Researchers measured W (polycrystal, sintered, rolled and swaged rod) and found that its density is 19.23 g/cm³.